Experimental results

By experiment, one obtains for GaP (F-43m, zincblende, under equilibrium vapour pressure of 30 atm) a melting point of 1738 K.
Measurements on Te yield a melting point of 718 K.
By experiment, one obtains for CdTe (congruent melting, at 1034 mmHg vapor pressure) a melting point of 1365 K.
Measurements on CO (P63/mmc, hexagonal) yield a melting point of 68.09 K.
Measurements on Ba2Si3O8 yield a melting point of 1720 K.
Measurements on CaMg2 yield a melting point of 990 K.
By experiment, one obtains for H2 (solid) a melting point of 13.98 K.
Measurements on Xe (Fm-3m, fcc) yield a melting point of 161.4 K.
By experiment, one obtains for O3 (solid) a melting point of 80.65 K.
By experiment, one obtains for TiB a melting point of 2477 K.
Measurements on As2O3 (claudetite) yield a melting point of 582 K.
By experiment, one obtains for Cr7C3 (incongruent (peritectic)) a melting point of 2053 K.
Measurements on O (γ, cubic) yield a melting point of 54.7 K.
Measurements on Co0.635Nb0.365 (P63/mmc, C14 Laves, incongruent, peritectic) yield a melting point of 1697 K.
Measurements on Cr23C6 (cubic, approximate) yield a melting point of 1794 K.
By experiment, one obtains for HoZn2 a melting point of 1332 K.
By experiment, one obtains for O2 (I) a melting point of 54.363 K.
Measurements on Mo (bcc) yield a melting point of 2896 K.
By experiment, one obtains for W (approximate) a melting point of 3653 K.
Measurements on Os yield a melting point of 3327 K.
By experiment, one obtains for Be a melting point of 1561 K.
By experiment, one obtains for HfN (Fm-3m, B1 (NaCl)) a melting point of 3600 K.
By experiment, one obtains for Al65Cu20Fe15 (icosahedral quasicrystal) a melting point of 1138 K.
By experiment, one obtains for CaCl2(H2O)6 (heat-storage salt hydrate, solid-liquid transition temperature) a melting point of 300 K.
Measurements on Ag2SnSe3 yield a melting point of 760 K.
Measurements on CoCl2 (R-3m, CdCl2 type) yield a melting point of 1013 K.
By experiment, one obtains for Cu3P (Cu3As type, hexagonal) a melting point of 1295 K.
By experiment, one obtains for Mn2SiO4 a melting point of 1613 K.
By experiment, one obtains for Ni0.8Cr0.2 a melting point of 1673 K.
Measurements on Mn (δ, bcc (A2)) yield a melting point of 1519 K.
Measurements on CaAl2Si2O8 yield a melting point of 1830 K.
Measurements on CrF5 yield a melting point of 307.15 K.